Values from experiment

[measured] GdF3 (4d5/2, for Gd): core-level binding energy = 147.5 eV
[measured] La2O3 (3d3/2 main line, relative to vacuum, for La): core-level binding energy = 857.2 eV
[measured] Pt (4d5/2, for Pt): core-level binding energy = 314.6 eV
[measured] Cr2O3 (Cr 2p3/2, component peak on worn CrMoN film surface, for Cr): core-level binding energy = 576.8 eV
[measured] SiO2 (O 2s, for O): core-level binding energy = 25.4 eV
[measured] Cd (3p3/2, for Cd): core-level binding energy = 618.4 eV
[measured] Sr (M5, for Sr): core-level binding energy = 133 eV
[measured] SrMn0.98Ni0.02O3 (P63/mmc, powder, hexagonal, 2p1/2, Ni3+ component, for Ni): core-level binding energy = 873.3 eV
[measured] Y2O3 (3d5/2, for Y): core-level binding energy = 157 eV
[measured] Zn (3s, for Zn): core-level binding energy = 139.7 eV
[measured] Cd (4p1/2, for Cd): core-level binding energy = 63.9 eV
[measured] Cu (2p3/2, Al K-alpha source, for Cu): core-level binding energy = 932.67 eV